## Cu (polycrystal, soft electrolytic copper)
Measured results
Vickers hardness: 35 kgf/mm²

## RhSb3 (Im-3, CoAs3 type)
Measured results
Vickers hardness: 300 kgf/mm²

## Al2O3 (ceramic, medical grade, hot isostatically pressed, grain size 1.8 um)
Measured results
Vickers hardness: 2000 kgf/mm²

## Fe (polycrystal, soft (annealed) state)
Measured results
Vickers hardness: 100 kgf/mm²

## Pt0.947W0.053 (soft condition)
Measured results
Vickers hardness: 160 kgf/mm²

## Gd3Ga5O12 (Ia-3d, garnet, 298 K)
Measured results
Vickers hardness: 1350 kgf/mm²

## MnAl4
Measured results
Vickers hardness: 740 kgf/mm²

## MgAl2O4 (673 K)
Measured results
Vickers hardness: 1250 kgf/mm²

## MnO (manganosite, inclusion in steel)
Measured results
Vickers hardness: 280 kgf/mm²

## Fe (99.9% Armco iron, HV10)
Measured results
Vickers hardness: 85 kgf/mm²

## C (Fd-3m, (110) face, diamond, natural type Ia, 1 kg load, along <110>, 293 K)
Measured results
Vickers hardness: 9000 kgf/mm²

## Mo0.66Re0.34 (polycrystal, as cast, 50 wt% Re alloy)
Measured results
Vickers hardness: 300 kgf/mm²

## VC (Fm-3m, NaCl type, load 0.025 kgf)
Measured results
Vickers hardness: 2600 kgf/mm²

## MnO2 (pyrolusite, parallel to fibers)
Measured results
Vickers hardness: 252 kgf/mm²

## Cr3Si
Measured results
Vickers hardness: 1000 kgf/mm²

## Ti (P63/mmc, polycrystal, α (hcp), commercially pure grade 2, about 99.2% Ti)
Measured results
Vickers hardness: 145 kgf/mm²

## W (300 K)
Measured results
Vickers hardness: 351 kgf/mm²

## SiO2 ((1010) face, 500 g load, polished face, 10 um diagonal)
Measured results
Vickers hardness: 1300 kgf/mm²

## TiB (ceramic, nanostructured, 1 kgf load, contains some Fe and Mo)
Measured results
Vickers hardness: 1757 kgf/mm²

## Mo0.952Hf0.048 (186 K)
Measured results
Vickers hardness: 355 kgf/mm²

## Ca5(PO4)3(OH) (ceramic, hydroxyapatite, 95% dense, 1 kg load, sintered 1200 °C for 22 h, minor CaO)
Measured results
Vickers hardness: 353 kgf/mm²

## Nb (polycrystal, 99.97% pure, recrystallized)
Measured results
Vickers hardness: 65 kgf/mm²

## Pd0.919Cu0.081 (annealed at 800 C, quenched, approximate)
Measured results
Vickers hardness: 60 kgf/mm²

## Fe1.5Cr0.2 (Pm-3m, chromferide, 100 g load)
Measured results
Vickers hardness: 260 kgf/mm²